According to lab measurements, NbO (cubic, theoretical density) has a density of 7.3 g/cm³. In the laboratory, HCl (solid, 78 K) shows a density of 1.503 g/cm³. In the laboratory, MoSi2 shows a density of 6.25 g/cm³. In the laboratory, LaF3 (P-3c1) shows a density of 5.941 g/cm³. In the laboratory, PbSiO3 shows a density of 6.5 g/cm³. In the laboratory, Y2SiO5 (monoclinic) shows a density of 4.49 g/cm³. In the laboratory, KBa2I5 (Eu-doped) shows a density of 4.52 g/cm³. According to lab measurements, U2AlCu3 (P63/mmc, MgZn2 type) has a density of 12.19 g/cm³. According to lab measurements, CaAl2Si2O8 (anorthite, natural crystals, 0.28 wt% Na2O, 0.43 wt% Fe2O3) has a density of 2.756 g/cm³. According to lab measurements, TmBr3 (rhombohedral) has a density of 5.02 g/cm³. According to lab measurements, Pb2Ge(SeO3)4 (monoclinic, calculated from X-ray cell) has a density of 6.036 g/cm³. According to lab measurements, La2(MoO4)3 (289 K) has a density of 4.77 g/cm³.